Reported measurements

When SmCl3(H2O)6 (monoclinic) is measured, the monoclinic angle β is 93.71 °.

Researchers measured Al2Sb2I12 (monoclinic) and found that its monoclinic angle β is 119.33 °.

Researchers measured CaYb2O4 (monoclinically distorted CaFe2O4 type) and found that its monoclinic angle β is 89.8 °.

When K3Tb(SO4)3 (powder, structure type 2, monoclinic) is measured, the monoclinic angle β is 110.83 °.

Researchers measured Sn11.49Bi12.39Se30 (monoclinic) and found that its monoclinic angle β is 95.781 °.

When Nb2O5 (N, approximate value) is measured, the monoclinic angle β is 120.8 °.

When AuGeAs (NiP2 type) is measured, the monoclinic angle β is 126 °.

Researchers measured Ni2As2O7 (powder, β, thortveitite type, β-form, not the room-temperature α-form) and found that its monoclinic angle β is 103.19 °.

Researchers measured Ca3(PO4)2 (monoclinic) and found that its monoclinic angle β is 126.2 °.

When CaAl2Si6O16(H2O)4 (yugawaralite) is measured, the monoclinic angle β is 111.5 °.

When RuAsTe (arsenopyrite type, 298 K) is measured, the monoclinic angle β is 113.6 °.

When Sr(B(OH)4)2 (monoclinic) is measured, the monoclinic angle β is 118.84 °.

Researchers measured Cu8.1Fe0.3Bi11.5S22 (hodrushite) and found that its monoclinic angle β is 92.9 °.

Researchers measured Cd3V4(PO4)6 and found that its monoclinic angle β is 115.66 °.

When Sb5O7I (6MC1 (zeta)) is measured, the monoclinic angle β is 120.1 °.

When Na4B2O5 is measured, the monoclinic angle β is 110.1 °.

When NH4HSO4 is measured, the monoclinic angle β is 118 °.

Researchers measured CaTiSiO5 (sphene) and found that its monoclinic angle β is 113.95 °.

When MgCO3(H2O)5 (lansfordite) is measured, the monoclinic angle β is 101.75 °.

When CaCuSiO4(H2O) (stringhamite) is measured, the monoclinic angle β is 102.96 °.

Researchers measured LiMgBO3 (monoclinic) and found that its monoclinic angle β is 91.2 °.

When PbCl(OH) (paralaurionite) is measured, the monoclinic angle β is 117.2 °.

When ScVSe2O8 (α, P21/n setting) is measured, the monoclinic angle β is 104.57 °.

When Sr2V(PO4)2(H2PO4) is measured, the monoclinic angle β is 125.35 °.